Reported measurements

Experiments find that Pr2Fe14B (16k1 site, for Fe, 298 K) has a hyperfine field of 28 T.
Experiment gives Pd (dilute Fe impurity in Pd, saturation value, for Fe) a hyperfine field of 30 T.
Experiments find that FeOOH (lepidocrocite (γ), low-temperature saturation value, well-crystallized, for Fe) has a hyperfine field of 46 T.
Experiments find that Fe7Se8 (average over all sites, for Fe, 7 K) has a hyperfine field of 24 T.
Experiments find that Eu (for Eu) has a hyperfine field of 26 T.
Experiments find that NpAs2 (for Np, 4.2 K) has a hyperfine field of 288 T.
Experiments find that Y2Co14B (4c site, for Co, 4.2 K) has a hyperfine field of 17 T.
Experiment gives CuFeO2 (first of four ferric sublattices, broadened lines, for Fe, 12 K) a hyperfine field of 48 T.